Laboratory data

## Mg (best overall fit to heat capacity data, calorimetric)
Experimental results
Debye temperature: 400 K

## Al (fcc, at T near the Debye temperature, diffraction)
Experimental results
Debye temperature: 400 K